Experimental results

composition	static permittivity (experimental)
NaCl (Fm-3m, rock-salt)	5.62
Mg2SiO4 (forsterite, orthorhombic)	6.2
BaTiO3 (film, very fine-grained film, not ferroelectric, 298 K)	200
SiC (P63mc, 4H)	10